Experimental results

compound & method & static permittivity \\
\hline
Y2O3 (film) & experiment & 12 \\
Ca4.38Ni0.62Nb2TiO12 (ceramic, at microwave frequencies) & experiment & 42 \\
HfO2 (film, tetragonal, approximate value, polycrystalline film) & experiment & 35 \\
SiO2 (quartz, x-cut, along a) & experiment & 4.6 \\
Al2O3 (ceramic, at 1 MHz, 99.5 wt% Al2O3 sintered ceramic) & experiment & 11 \\
Si (approximate, microwave substrate) & experiment & 12 \\
K2Zn(SO4)2(H2O)6 (along b) & experiment & 6.4 \\
NaI (Fm-3m, NaCl structure, 350 K) & experiment & 7.5 \\